Measured properties

formula & method & density [g/cm³] \\
\hline
CaSiO3 (pseudowollastonite, 298 K) & experiment & 2.898 \\
Al (commercial purity 1100-O) & experiment & 2.71 \\
Gd3Al2Ga3O12 (Ce-doped) & experiment & 6.63 \\
BaSO4 (barite, pigment, from specific gravity) & experiment & 4.45 \\
Ca6Si6O17(OH)2 (P2/c, xonotlite) & experiment & 2.71 \\
Ba2SiS4 (orthorhombic) & experiment & 3.93 \\
LiHSO4 & experiment & 2.12 \\
Ni3(AsO4)2(H2O)8 (annabergite, from specific gravity) & experiment & 3.07 \\
FeSe2 (Pnnm, marcasite) & experiment & 7.12 \\
YBa2Cu3O6.2 & experiment & 6.171 \\
Ni0.895Fe0.105 & experiment & 8.8 \\
GeSb6Te10 (trigonal, X-ray density) & experiment & 6.512 \\
CaAl4O7 (monoclinic) & experiment & 2.91 \\
Ca3Cr2(SiO4)3 (Ia-3d, uvarovite, natural gem, specific gravity) & experiment & 3.77 \\
SnO2 (rutile) & experiment & 6.95 \\
TiO2 (Pbca, brookite, 298 K) & experiment & 4.123 \\
Al2Th (P6/mmm, powder, AlB2 type, experimental density) & experiment & 6.84 \\
YbAl3(BO3)4 (R32, X-ray density) & experiment & 4.574 \\
Na3Mn(PO4)(CO3) (sidorenkite) & experiment & 2.9 \\
Te (class 32) & experiment & 6.24 \\
NbB2 (hexagonal) & experiment & 6.97 \\
AsS (realgar, natural mineral, typical average) & experiment & 3.57 \\
NaCN (orthorhombic) & experiment & 1.66 \\
CuB2O4 (298 K) & experiment & 3.859 \\